AlF3 (α, Al 2p, for Al) | measured | core-level binding energy 77.3 eV
C3N4 (powder, graphitic, N 1s, C-N-C site, for N) | measured | core-level binding energy 398.5 eV